Values from experiment

When TiCr1.9H0.63 (P63/mmc, C14, for H, 180 to 290 K) is measured, the activation energy of diffusion is 218 meV.
When Nb (Im-3m, bcc, below 250 K, for H) is measured, the activation energy of diffusion is 68 meV.